Values from experiment

Si (1e+17 carriers per cm³, low field, doping density 1e17 cm-3, 300 K) | measured | hole mobility 300 cm²/(V s)